What is the gap of Cs2Cd3Te4? It is around 2.45 eV. Cd4SiSe6 has a 1.95 eV gap.